- LiNiO2 (layered): density (experimental) 4.7 g/cm³
- Cu2GeS3 (tetragonal, low-temperature modification): density (experimental) 4.46 g/cm³
- H2O (ice, hexagonal, specific gravity): density (experimental) 0.917 g/cm³
- MgCrO4(H2O)5 (triclinic, from specific gravity): density (experimental) 1.954 g/cm³
- Fe2P (allabogdanite): density (experimental) 6.86 g/cm³
- TlCl (Pm-3m, powder, CsCl type, 300 K): density (experimental) 7.021 g/cm³
- Au2Bi (maldonite, synthetic): density (experimental) 15.46 g/cm³
- CdPdF6 (R-3, LiSbF6 type): density (experimental) 5.16 g/cm³
- SnO2 (P42/mnm, rutile, theoretical (X-ray) density): density (experimental) 6.95 g/cm³
- SrF2 (cubic): density (experimental) 4.24 g/cm³
- Zn3B4O9 (triclinic crystalline form): density (experimental) 4.22 g/cm³
- N2O3 (solid, 78 K): density (experimental) 1.782 g/cm³
- Ag3Pb2Sb3S8 (P21/c, diaphorite): density (experimental) 5.97 g/cm³
- NaCr(SiO3)2 (C2/c, ureyite (diopside type), 298 K): density (experimental) 3.605 g/cm³
- CaSO4(H2O)2 (selenite (gypsum), 290 K): density (experimental) 2.3 g/cm³
- K11(AlO2)11(SiO2)11(H2O)16 (zeolite F (Linde), tetragonal): density (experimental) 2.28 g/cm³
- SiO2 (α-cristobalite, calculated from X-ray cell): density (experimental) 2.32 g/cm³
- CaCO3 (aragonite, 298 K): density (experimental) 2.93 g/cm³
- CdLa2S4 (I-43d, Th3P4 type): density (experimental) 5.19 g/cm³
- ZrSnS3 (orthorhombic, calculated from X-ray cell): density (experimental) 4.302 g/cm³
- GaSb (965 K): density (experimental) 5.589 g/cm³
- SiC (ceramic, mirror substrate material): density (experimental) 3.2 g/cm³
- GdN: density (experimental) 9.1 g/cm³
- Pb3(PO4)2 (C2/c, low-temperature monoclinic, directly measured density): density (experimental) 7.38 g/cm³